Reported measurements

## Fe3C (cementite, for Fe-C)
Lab-measured results
bond length: 2.01 Å

## BaCrO3 (P63/mmc, 6H, Cr(2)-O(1), for Cr-O)
Lab-measured results
bond length: 1.941 Å

## KH3(SO4)2 (S-OH bond, H2SO4 unit, for S-O)
Lab-measured results
bond length: 1.517 Å

## Li2B4O7 (mean over LiO4 tetrahedron, for Li-O)
Lab-measured results
bond length: 2.05 Å

## YBa2Cu3O6.96 (Pmmm, powder, orthorhombic, Y-O3 bond, for Y-O, 296 K)
Lab-measured results
bond length: 2.389 Å

## CuPbAsS3 (seligmannite, second of 4 bonds, for Cu-S)
Lab-measured results
bond length: 2.33 Å

## TiO2 (I41/amd, anatase, four shorter bonds of octahedron, for Ti-O)
Lab-measured results
bond length: 1.937 Å

## Xe (Fm-3m, fcc, for Xe-Xe)
Lab-measured results
bond length: 4.34 Å

## Co9S8 (pentlandite, metal-metal distance within tetrahedral cluster, for Co-Co)
Lab-measured results
bond length: 2.505 Å

## Na2CuP1.5As0.5O7 (C2/c, powder, shortest Cu-O distance, for Cu-O, 298 K)
Lab-measured results
bond length: 1.9247 Å

## K2MoCl6 (Fm-3m, powder, K2PtCl6 type, for Mo-Cl)
Lab-measured results
bond length: 2.31 Å

## UPt4Ge12 (Im-3, filled skutterudite, shorter edge of Ge4 ring, for Ge-Ge)
Lab-measured results
bond length: 2.528 Å

## Ba2Ca(BO3)2 (average over the Ba coordination shell, for Ba-O)
Lab-measured results
bond length: 2.841 Å

## SiO2 (P42/mnm, stishovite, average in octahedron, for Si-O)
Lab-measured results
bond length: 1.775 Å

## BaNH (rocksalt-based, deuterated, BaND, for Ba-N)
Lab-measured results
bond length: 2.9307 Å

## MgP4 (P21/c, CdP4 type, shortest, for Mg-P)
Lab-measured results
bond length: 2.59 Å

## TcOF4 (terminal fluorine, for Tc-F)
Lab-measured results
bond length: 1.81 Å

## CdTe (tetrahedral structure, zinc blende or wurtzite, for Cd-Te)
Lab-measured results
bond length: 2.807 Å

## Ca2CuO3 (Immm, for Cu-O)
Lab-measured results
bond length: 1.89 Å

## La2CuSnO6 (layered double perovskite, in-plane, approximate, for Cu-O)
Lab-measured results
bond length: 1.99 Å

## CdOHCl (CdOHCl type, Cd to OH group distance, for Cd-O)
Lab-measured results
bond length: 2.34 Å

## CuSO4(H2O)3 (mean of six in MeO6 octahedron, for Cu-O)
Lab-measured results
bond length: 2.115 Å

## Cs2S6 (for Cs-S)
Lab-measured results
bond length: 3.48 Å

## K2PtCl6 (Fm-3m, K2PtCl6 type, for Pt-Cl)
Lab-measured results
bond length: 2.33 Å

## CuAsS (lautite, for Cu-As)
Lab-measured results
bond length: 2.42 Å

## FeP4 (P21/c, monoclinic, average, P atoms with two P neighbours, for P-P)
Lab-measured results
bond length: 2.209 Å

## BaSe (Fm-3m, NaCl type (B1), for Ba-Se)
Lab-measured results
bond length: 3.296 Å

## Zn3(BO3)2 (C2/c, monoclinic, B(2)-O(6), for B-O)
Lab-measured results
bond length: 1.374 Å

## Li5Sn2 (R-3m, shortest, for Li-Sn)
Lab-measured results
bond length: 2.72 Å

## EuMgF4 (Cmcm, powder, shortest Eu-F distance, for Eu-F)
Lab-measured results
bond length: 2.439 Å

## Pb0.45Ca0.55Fe0.5Nb0.3Ta0.2O3 (ceramic, perovskite, mean over mixed Fe/Nb/Ta B site, for B-O)
Lab-measured results
bond length: 1.9683 Å

## SbBr3 (β, three short bonds, for Sb-Br)
Lab-measured results
bond length: 2.49 Å